Experimental results

Rb (77 K) by measurement -> thermal conductivity 61 W/(m K)
YAlO3 (Pnma, distorted perovskite) by measurement -> thermal conductivity 13 W/(m K)
Nb2O5 (amorphous, film, after heating to 500 C, 298 K) by measurement -> thermal conductivity 1.1 W/(m K)
Bi2Te3 (film, cross-plane, PLD film, approximate value, 298 K) by measurement -> thermal conductivity 1.1 W/(m K)
SiC (ceramic, sintered, 873 K) by measurement -> thermal conductivity 55 W/(m K)
Si (film, heavily doped polycrystalline film, 3.4e20 cm-3) by measurement -> thermal conductivity 24 W/(m K)
CaCl2(H2O)6 (nucleated, stabilized commercial product) by measurement -> thermal conductivity 1.1 W/(m K)
Ag (293 K) by measurement -> thermal conductivity 414 W/(m K)
UO2 (ceramic, 1274 K) by measurement -> thermal conductivity 3.3 W/(m K)
ZrO2 (ceramic, 298 K) by measurement -> thermal conductivity 1.5 W/(m K)
Ni (293 K) by measurement -> thermal conductivity 91 W/(m K)
Au (film, electroplated, cyanide bath) by measurement -> thermal conductivity 318 W/(m K)
Fe3Si (BiF3 type (D03)) by measurement -> thermal conductivity 17 W/(m K)
AlN (1773 K) by measurement -> thermal conductivity 27 W/(m K)
Fe1.5Co2.5Sb12 (polycrystal, p-type, nanograined, ball-milled and hot-pressed, 298 K) by measurement -> thermal conductivity 2 W/(m K)
PbSe (polycrystal, lattice part, n-type, 1% Sb doped, 300 K) by measurement -> thermal conductivity 2.6 W/(m K)